Laboratory data

CaC2 (298 K) was studied experimentally, and its standard entropy equals 70 J/(mol K).